{"formula": "Be (250 K)", "source": "experimental", "resistivity [μΩ cm]": 2.43}
{"formula": "Pu (β, 473 K)", "source": "experimental", "resistivity [μΩ cm]": 108}